Measured properties

formula	elastic constant C12 (measured) [GPa]
HgSe (300 K)	44
CaMgSi2O6 (diopside, 298 K)	84.4
SiO2 (β, 873 K)	16
Au0.9028Ni0.0972 (Fm-3m, A1, adiabatic, 298 K)	160.9
Co (P63/mmc, hcp, 373 K)	164.3
(Fe0.76Mg0.21Ca0.03)3Al2Si3O12 (garnet)	112.5
LiF (298 K)	43.3
LiF	45.6
Fe (Im-3m, bcc, 298 K)	134.7
Si (300 K)	65.2
NH4Al(SO4)2(H2O)12 (alum)	10.9
Mg1.8Fe0.2SiO4 (Fd-3m, ringwoodite, hydrous sample, water content not in formula)	113
NH4H2PO4	5
Al2O3 (298 K)	162.6
Al2O3 (R-3c, 300 K)	163.6
(Fe0.08Ca0.85Mn0.07)3Al2Si3O12 (Ia-3d, garnet)	98.3
Ni3Fe (Pm-3m, L1_2, 298 K)	148
Au (298 K)	161
MgO (cubic, 298 K)	92
Mg (298 K)	25.61
SiO2 (β-SiO2, 873 K)	16
KBr (cubic, 298 K)	5.5
NiAl	135.4
Mo (bcc, listed beside 0 K calculations)	161.5
C (P63/mmc, graphite, 300 K)	180
V3Si (Pm-3n, A15, 298 K)	120.9
MgO (adiabatic, 296 K)	95.068
Sn	62
Cu	115
C (Fd-3m, diamond)	124.7
CaF2 (77.4 K)	47.33
Al2O3 (rhombohedral)	162.3